Laboratory data

compound	isomer shift (experimental) [mm/s]
GdCo1.4Fe2.6B (2c site, relative to alpha-Fe, for Fe, 298 K)	0.04
Rb2FeF5 (powder, relative to iron metal at room temperature, for Fe, 300 K)	0.41
AuBr (relative to Au/Pt source at 4.2 K, for Au, 4.2 K)	-1.47
Y0.70Ca0.30Sr2Cu2.78Fe0.01(PO4)0.21O6.16 (Pmmm, relative to iron metal; species H, 20% of spectral area, for Fe, 298 K)	-0.166
Fe0.33NbS2 (relative to Fe metal, for Fe, 78 K)	0.8
EuCu2 (against Eu2O3, for Eu, 4.2 K)	-8.8
La0.5Ca0.5FeO3 (perovskite, relative to Fe foil, high-spin Fe3+ site, for Fe, 4.2 K)	0.46
AuSn (197Au, relative to Au absorber, for Au)	3
IBr (129I, relative to ZnTe, for I, 77 K)	1.23
SrTeO3 (against 125I/Cu, for Te, 80 K)	0.66
KAl3Si3O10(OH)2 (muscovite, relative to metallic iron; Fe2+ impurity, cis octahedral site, for Fe, 298 K)	1.15
Li2.44Ti2.83Fe0.13O7 (Pnma, ramsdellite, vs alpha-Fe; octahedral Fe(II), 20% subspectrum; electrochemically lithiated, for Fe)	1
BaFe12O19 (hexaferrite, 2b site, relative to alpha-Fe, for Fe, 80 K)	0.27
Fe2O3 (powder, hematite, against metallic iron; natural, in sedimentary rock, possibly Al/Ti substituted, for Fe, 78 K)	0.46